{"formula": "FeS (at 650 nm, mackinawite, maximum of bireflectance, natural mineral)", "source": "experimental", "reflectance [%]": 48}
{"formula": "As (R-3m, at 580 nm, native arsenic, A7 rhombohedral, R1, lower of two polarised values)", "source": "experimental", "reflectance [%]": 47}
{"formula": "MnO2 (pyrolusite, white light (3050 K source), relative to pyrite 54.5%, mean over orientations, 298 K)", "source": "experimental", "reflectance [%]": 36}
{"formula": "C (P63/mmc, at 589 nm, graphite, in the basal plane)", "source": "experimental", "reflectance [%]": 18}
{"formula": "Ag3SbS3 (at 370 nm, pyrargyrite, mean over grains, unpolarised light)", "source": "experimental", "reflectance [%]": 34}
{"formula": "CuS (P63/mmc, at 546 nm, covellite, along c)", "source": "experimental", "reflectance [%]": 24}
{"formula": "AgFe2S3 (at 546 nm, sternbergite, R2, maximum polarisation direction, in air)", "source": "experimental", "reflectance [%]": 37}
{"formula": "Pb14As6S23 (at 546 nm, jordanite, natural mineral, least principal value)", "source": "experimental", "reflectance [%]": 36}
{"formula": "GaAs (at 1550 nm)", "source": "experimental", "reflectance [%]": 29}
{"formula": "Co3S4 (Fd-3m, at 1000 nm, linnaeite, mean value, unpolarised, in air)", "source": "experimental", "reflectance [%]": 58}
{"formula": "SiO2 (at 10000 nm, quartz)", "source": "experimental", "reflectance [%]": 18}
{"formula": "Si (at 2250 nm)", "source": "experimental", "reflectance [%]": 31}